ZnSe (low-temperature limit) by measurement -> Debye temperature 275 K
Hf (approximate value) by measurement -> Debye temperature 200 K
Zn85Sc15 (1/1 approximant) by measurement -> Debye temperature 226 K
LaSb by measurement -> Debye temperature 211 K
NaCl (from low-temperature heat capacity, calorimetric) by measurement -> Debye temperature 320 K
Ir ((111) face, effective bulk value, high-energy LEED limit, diffraction) by measurement -> Debye temperature 315 K
Fe (conventional method) by measurement -> Debye temperature 420 K
Sn (average over temperature range, calorimetric) by measurement -> Debye temperature 165 K
Zn82Sc13Mg5 (2/1 approximant) by measurement -> Debye temperature 235 K
Ca (limit as T approaches 0 K) by measurement -> Debye temperature 230 K
Pu (elastic) by measurement -> Debye temperature 204 K
TlAl(SO4)2(H2O)12 (counted per ion, not per atom, elastic) by measurement -> Debye temperature 124 K
Al (calorimetric) by measurement -> Debye temperature 380 K
Si (Fd-3m, diamond cubic, elastic) by measurement -> Debye temperature 674 K
Al (calorimetric) by measurement -> Debye temperature 433 K
InAs (zincblende, 300 K) by measurement -> Debye temperature 280 K
Ag (calorimetric) by measurement -> Debye temperature 223 K
Eu (low-temperature limit (0 K)) by measurement -> Debye temperature 118 K
Sn (grey, from measurements near half the Debye temperature) by measurement -> Debye temperature 260 K
Li (Im-3m, bcc) by measurement -> Debye temperature 352 K
Tl2Ba2Ca2Cu3O10 (polycrystal, Tl-2223, low-temperature limit, small Tl-2212 content probable, calorimetric) by measurement -> Debye temperature 280 K
Nb0.24Zr0.56B2 (P6/mmm, polycrystal, AlB2 type, arc-melted, not annealed, calorimetric) by measurement -> Debye temperature 920 K
Zn by measurement -> Debye temperature 327 K
NaI (Fm-3m, rock salt, from Hill average velocities, elastic, 300 K) by measurement -> Debye temperature 161.5 K